| formula | unit cell, experimental |
|---|---|
| Pb22Sb26S61 (launayite) | a = 42.58 Å, b = 4.015 Å, c = 32.16 Å |